The band gap is 0 eV for UNi₂Si₂ and 0 eV for UPdSb.